Values from experiment

Experiment gives Sb (semimetal, H-point hole ellipsoid, principal-axis mass, tilted 53 deg, along principal axis 2, 4.2 K) a hole mass of 0.92 m_e.